Reported measurements

| formula | unit cell, experimental |
|---|---|
| TaFeTe4 (α, after heating to 450 °C, coexisting with β phase) | c = 13.852 Å |
| In2O3 (film, cubic, undoped, spray-deposited) | a = 10.142 Å |
| Mo3Ga (Pm-3n, A15) | a = 4.94 Å |
| TiCl3 (γ) | a = 6.13 Å, c = 17.4 Å |
| Y2Fe14B (tetragonal R2Fe14B) | a = 8.77 Å, c = 12.04 Å |
| NbC0.87H0.38 (fcc) | a = 4.47 Å |
| Ag0.82La3GeS7 (hexagonal) | a = 10.406 Å, c = 5.828 Å |
| NaClO3 (powder, 376 K) | a = 6.596 Å |